Table 8. Band gap of some solids
Material	$E_g$ (eV)
LaIrAs	0
AsPd2	0